Measurements on Al2O3 (ceramic, 99.5% pure, 298 to 473 K) yield a linear thermal expansion coefficient of 7.1 10⁻⁶/K.

Measurements on YBa2Cu3O7 (oxygen-deficient, O7-delta; spans phase transition, 303 to 1173 K) yield a linear thermal expansion coefficient of 16.9 10⁻⁶/K.

Measurements on NaH3(SeO3)2 (monoclinic, along c, 213 K) yield a linear thermal expansion coefficient of 16.281 10⁻⁶/K.

By experiment, one obtains for Al2O3 (corundum, along c) a linear thermal expansion coefficient of 6.6 10⁻⁶/K.